Laboratory data

By experiment, one obtains for Co3Pt (chemically ordered) a saturation magnetisation of 1.382 T. By experiment, one obtains for Fe34Co66 (film, bcc, 1.43-14.3 nm film on GaAs(001)) a saturation magnetisation of 2.149 T. By experiment, one obtains for Eu2ErFe4.3Ga0.7O12 (garnet) a saturation magnetisation of 0.0247 T. By experiment, one obtains for Ni0.985Cu0.015 (polycrystal, 298 K) a saturation magnetisation of 0.588 T. By experiment, one obtains for Eu0.69Tb0.01Y2.3Ga1.15Fe3.85O12 (film, garnet, 4.55 um thick film) a saturation magnetisation of 0.0164 T. Measurements on Sm2Fe17N2.9 (298 K) yield a saturation magnetisation of 1.52 T. Measurements on SrFe12O19 (P63/mmc, ceramic, M-type hexagonal ferrite) yield a saturation magnetisation of 0.417 T. Measurements on Fe0.512Ni0.488 (annealed, nominal commercial composition in wt%, 298 K) yield a saturation magnetisation of 1.6 T.